Experiment gives DyI3 (β, 298 K) a formation enthalpy of -144.5 kcal/mol.